Laboratory data

- Tl (for Tl): activation energy of diffusion (experimental) 20 kcal/mol
- H2O (polycrystal, ice, lattice diffusion of ions in polycrystalline ice, for Na): activation energy of diffusion (experimental) 9.8 kcal/mol
- Co (polycrystal, β, for Co, 1273 to 1523 K): activation energy of diffusion (experimental) 61.9 kcal/mol
- Zn0.9897Cu0.0103 (for Zn, along c): activation energy of diffusion (experimental) 19.5 kcal/mol